Measurements on AlSb (F-43m, zincblende, transverse, 300 K) yield an electron mass of 0.21 m_e.

Measurements on PbTe (band curvature mass of one valley, longitudinal, 298 K) yield an electron mass of 0.21 m_e.

Measurements on CdTe yield an electron mass of 0.111 m_e.

By experiment, one obtains for InAs0.7Sb0.3 (film, 5.5e+18 carriers per cm³, heavily doped, vapor deposited, 300 K) an electron mass of 0.044 m_e.

Measurements on In0.53Ga0.47As (F-43m, zincblende, 4.2 K) yield an electron mass of 0.041 m_e.

Measurements on GaAs (F-43m, zincblende, conductivity, 300 K) yield an electron mass of 0.063 m_e.

By experiment, one obtains for AgCl (conduction band minimum at k=0) an electron mass of 0.4 m_e.

By experiment, one obtains for InAs (F-43m, sphalerite, 150 K) an electron mass of 0.0231 m_e.

Measurements on Ga0.47In0.53As (extrapolated to 0 K) yield an electron mass of 0.041 m_e.

Measurements on GaP (298 K) yield an electron mass of 0.35 m_e.

By experiment, one obtains for Mg2Si0.5Sn0.5 (1.9e+20 carriers per cm³, density-of-states, from Sommerfeld coefficient, Sb-doped (y = 0.01)) an electron mass of 0.9 m_e.

Measurements on CdSe (density-of-states) yield an electron mass of 0.13 m_e.

By experiment, one obtains for SiC (P63mc, film, 4H, n-type epitaxial layer, along c) an electron mass of 0.29 m_e.

Measurements on SiC (β, longitudinal, 300 K) yield an electron mass of 0.65 m_e.

Measurements on Si (transverse) yield an electron mass of 0.2 m_e.

By experiment, one obtains for BaSnO3 (Pm-3m, film, 1.6e+19 carriers per cm³, cubic perovskite, n-type doped) an electron mass of 0.19 m_e.